Laboratory data

Q: What longitudinal speed of sound has been measured for Au (isotropic, derived from tabulated elastic moduli)?
A: 3240 m/s.

Q: What longitudinal speed of sound has been measured for Al55Li35.8Cu9.2 (icosahedral quasicrystal)?
A: 6500 m/s.

Q: What longitudinal speed of sound has been measured for KAl3Si3O10(OH)2 (muscovite, average over directions)?
A: 5800 m/s.

Q: What longitudinal speed of sound has been measured for Cd3P2 (polycrystal)?
A: 4200 m/s.

Q: What longitudinal speed of sound has been measured for ZrFe2 (Fd-3m, polycrystal, C15 Laves, 0.9% porosity)?
A: 5674 m/s.

Q: What longitudinal speed of sound has been measured for InAs0.91Sb0.09 (F-43m, zinc-blende, from longitudinal threshold on (100) surface, along [001], 298 K)?
A: 3483 m/s.

Q: What longitudinal speed of sound has been measured for CaCO3 (R-3c, calcite, average velocity for the mineral)?
A: 6600 m/s.

Q: What longitudinal speed of sound has been measured for SrSO4 (celestite)?
A: 5280 m/s.

Task: give the experimental result for Al72Pd19.5Mn8.5 (icosahedral quasicrystal).
Answer: longitudinal speed of sound 6630 m/s

Q: What longitudinal speed of sound has been measured for In (tetragonal, from elastic constants, along [100])?
A: 2495 m/s.

Task: give the experimental result for Al2O3 (ceramic, sample density 3.80 g/cm3).
Answer: longitudinal speed of sound 10750 m/s

Q: What longitudinal speed of sound has been measured for Pt (Fm-3m, fcc, 293 K)?
A: 4080 m/s.